Laboratory data

| formula | Curie temperature [K], measured |
|---|---|
| GdNi5 | 31 |
| TmFe10V2 (I4/mmm, ThMn12 type) | 496 |
| Pt0.9913Fe0.0087 | 5.4 |
| MnFeP0.45As0.55 (approximate value) | 300 |
| FePd | 738 |
| Ga1.2Fe0.8O3 | 205 |
| GdCl3 | 2.22 |
| Nd3Fe3.7Sc1.3O12 (approximate) | 150 |
| (Pd0.75Ag0.25)0.99Fe0.01 (Fm-3m, fcc) | 11 |
| Dy0.48Er0.32Gd0.2Co2 (F-43m, polycrystal, cubic C15 superstructure, upper transition T2; second magnetic transition at lower temperature) | 179 |
| GdFe10V2 (I4/mmm, ThMn12 type) | 610 |
| GdCl3 | 2.211 |
| NdCo10Fe2B6 (R-3m, SrNi12B6 type) | 105 |
| CrTe (P63/mmc, NiAs type) | 339 |
| AlDyNi (P-62m, polycrystal, Fe2P type) | 25 |
| Co0.8Zn0.2Fe2O4 (approximate) | 695 |
| CoCr2O4 (spinel) | 97 |
| Nd0.8Sr0.2MnO3 | 155 |
| Ba5Co2Ti3Fe12O31 (18H hexaferrite) | 495 |
| Eu0.99Gd0.01Se (3.1e+18 carriers per cm³) | 8 |
| Cu2MnAl (Heusler, may be too low, transforms to nonmagnetic phase above 600 K) | 630 |
| Ni52Mn25Ga23 (approximate value) | 360 |
| Ce0.67Th0.33Al3 | 6 |
| NdCd (Pm-3m, CsCl type, sample with excess rare earth) | 105 |